{"formula": "HgTe (for Ag, 523 to 623 K)", "source": "measured", "activation energy of diffusion [eV]": 0.8}
{"formula": "W (self-diffusion, for W)", "source": "measured", "activation energy of diffusion [eV]": 6.08}
{"formula": "Al2O3 (undoped, for O)", "source": "measured", "activation energy of diffusion [eV]": 6.1}
{"formula": "Mn2O3 (powder, α, volume diffusion, ground nanocrystalline powder, for O, 623 to 973 K)", "source": "measured", "activation energy of diffusion [eV]": 1.2}
{"formula": "Zn (P63/mmc, polycrystal, hcp, for Zn, 473 to 688 K)", "source": "measured", "activation energy of diffusion [eV]": 0.98}
{"formula": "Ge (for Zn, 873 to 1173 K)", "source": "measured", "activation energy of diffusion [eV]": 2.7}
{"formula": "Cu (for Ni, 973 to 1348 K)", "source": "measured", "activation energy of diffusion [eV]": 2.4501}
{"formula": "FeO (Fm-3m, NaCl type, for O)", "source": "measured", "activation energy of diffusion [eV]": 2.1}
{"formula": "LiNaSO4 (bcc, for Ca)", "source": "measured", "activation energy of diffusion [eV]": 0.54}
{"formula": "Si (interstitial diffusion, intrinsic Si, average of two data sets, for Co, 1173 to 1373 K)", "source": "measured", "activation energy of diffusion [eV]": 0.53}
{"formula": "Ni33.3Zr66.7 (amorphous, for Pb)", "source": "measured", "activation energy of diffusion [eV]": 2.7}
{"formula": "Fe (γ, for C)", "source": "measured", "activation energy of diffusion [eV]": 1.364}
{"formula": "Cr2O3 (for O)", "source": "measured", "activation energy of diffusion [eV]": 4.38}
{"formula": "GaAs (furnace anneal, S vapor source, for S, 1223 to 1473 K)", "source": "measured", "activation energy of diffusion [eV]": 2.6}
{"formula": "TaC (for C, 2373 to 2923 K)", "source": "measured", "activation energy of diffusion [eV]": 3.9331}
{"formula": "CdTe (saturated Te pressure, for Te, 773 to 1073 K)", "source": "measured", "activation energy of diffusion [eV]": 1.38}